Values from experiment

formula, source, density [g/cm³]
"Re (P63/mmc, hcp, 293 K)", experimental, 21
PuF6 (orthorhombic), experimental, 5.081
CsI (Tl-doped), experimental, 4.5
Ag2S (293 K), experimental, 7.32
"Sr3GeSb2Se8 (orthorhombic, calculated from X-ray cell)", experimental, 5.158
"Cu3AsS4 (Pnn2, enargite, 299 K)", experimental, 4.463
Al2O3 (δ), experimental, 3.6
"Ag5Te3 (P6/mmm, stützite, measured on natural mineral)", experimental, 8
Mn(H2O)6Th(NO3)6(H2O)2 (P21/c), experimental, 2.5
"Mg (P63/mmc, hcp, 673 K)", experimental, 1.692
"Pb0.8Sn0.2Te (Fm-3m, NaCl type, 300 K)", experimental, 7.91
"Al2O3 (R-3c, corundum, Cr-doped (synthetic ruby), flux-grown, with flux inclusions)", experimental, 4
Au (fcc), experimental, 19.25
"LiGeCrO4 (Fd-3m, spinel)", experimental, 4.72
WO3, experimental, 7.16
"NaAlSiO4 (low nepheline, 298 K)", experimental, 2.623